composition & method & density [kg/m³] \\
\hline
W (99.5 wt% W, sintered, hot swaged and annealed, 293.15 K) & experiment & 19293 \\